Reported measurements

- Ga0.47In0.53As (extrapolated to 0 K): electron mass (experimental) 0.041 m_e
- CdTe (conduction band minimum at k=0): electron mass (experimental) 0.096 m_e
- SiC (P63mc, 4H, along M-L): electron mass (experimental) 0.33 m_e
- AgBr (polaron mass, low microwave power, 47.7 GHz): electron mass (experimental) 0.29 m_e
- Si (cyclotron mass, valleys with long axis at 90 degrees, along [110]): electron mass (experimental) 0.43 m_e
- GaAs (4 K): electron mass (experimental) 0.067 m_e
- GaAs (1e+19 carriers per cm³, heavily Se-doped n-type, 300 K): electron mass (experimental) 0.12 m_e
- InSb (F-43m, zincblende, band edge): electron mass (experimental) 0.013 m_e